composition & method & melting point [°C] \\
\hline
CrO2F2 (at 1.18e5 Pa) & experiment & 31.6 \\
La (Im-3m, bcc) & experiment & 918 \\